Laboratory data

[measured] Pb2FeNbO6 (B-site ordered perovskite): magnetic order = antiferromagnetic